{"formula": "Be (298 K)", "source": "measured", "density [g/cm³]": 1.84}
{"formula": "NaAlSi3O8 (high albite (analbite))", "source": "measured", "density [g/cm³]": 2.611}
{"formula": "MgSO4(H2O)7 (epsomite)", "source": "measured", "density [g/cm³]": 1.678}
{"formula": "ZrC", "source": "measured", "density [g/cm³]": 6.613}
{"formula": "Sr0.5Ba0.5Nb2O6", "source": "measured", "density [g/cm³]": 5.4}
{"formula": "FeSe2 (Pnnm, marcasite, from X-ray cell)", "source": "measured", "density [g/cm³]": 7.05}
{"formula": "Si3N4 (ceramic, dense ceramic)", "source": "measured", "density [g/cm³]": 3.2}
{"formula": "K2SO4 (orthorhombic, 273 K)", "source": "measured", "density [g/cm³]": 2.6708}
{"formula": "SnO2 (cassiterite, specific gravity of mineral)", "source": "measured", "density [g/cm³]": 7}
{"formula": "Fe2O3 (γ (maghemite, defect spinel))", "source": "measured", "density [g/cm³]": 4.88}
{"formula": "SiO2 (amorphous, film, plasma deposited at 200 C)", "source": "measured", "density [g/cm³]": 2.3}
{"formula": "Al2O3 (ceramic, theoretical full density)", "source": "measured", "density [g/cm³]": 3.9869}
{"formula": "Sm (initial density of shock samples)", "source": "measured", "density [g/cm³]": 7.5}
{"formula": "Rb2Cr2O7 (P21/c, monoclinic)", "source": "measured", "density [g/cm³]": 3.2}
{"formula": "CoFe2O4", "source": "measured", "density [g/cm³]": 5.3}
{"formula": "RbPrSiS4 (orthorhombic, calculated from X-ray cell)", "source": "measured", "density [g/cm³]": 3.457}
{"formula": "HFeO2 (goethite)", "source": "measured", "density [g/cm³]": 4.2}
{"formula": "CeN", "source": "measured", "density [g/cm³]": 8.09}
{"formula": "NaI", "source": "measured", "density [g/cm³]": 3.677}
{"formula": "LuB4 (tetragonal)", "source": "measured", "density [g/cm³]": 7.52}
{"formula": "N4S4 (monoclinic, 291 K)", "source": "measured", "density [g/cm³]": 2.24}
{"formula": "CuUO4(H2O)2 (P-1, vandenbrandeite, calculated from lattice constants)", "source": "measured", "density [g/cm³]": 5.26}
{"formula": "AlSb (cubic, 298 K)", "source": "measured", "density [g/cm³]": 4.26}
{"formula": "V (given as specific gravity)", "source": "measured", "density [g/cm³]": 6}